Values from experiment

formula	superconducting temperature (measured) [K]
NbS2 (2H)	6.05
YBa2Cu3O7 (oxygen content given as 7-x)	93
GeMo3 (Pm-3n, A15)	1.4
HgBa2CaCu2O6 (polycrystal, Hg-1212, near-optimal doping, oxygen content 6+delta)	124
Bi2Sr2CaCu2O8 (overdoped with excess oxygen, hole concentration p = 0.204)	77
Be (film)	9.75
TaS2 (P63/mmc, 2H)	0.8
Bi2Sr2CaCu2O8 (polycrystal, Bi-2212, approximate, filaments in reacted Ag-sheathed wire)	82
LuRuB2 (LuRuB2 type, orthorhombic)	9.9
TlBa2Ca2Cu3O9 (film, Tl-1223, zero resistance, electrodeposited on SrTiO3, oxygen content nominal)	102
Nd1.85Ce0.15CuO4 (film, laser-deposited on SrTiO3)	20
Nb0.76Sn0.24 (Pm-3n, A15)	18.2